{"formula": "FeSi2 (β, 293 K)", "source": "measured", "heat capacity [cal/(mol K)]": 15.8}
{"formula": "NiTe (298 K)", "source": "measured", "heat capacity [cal/(mol K)]": 12.554}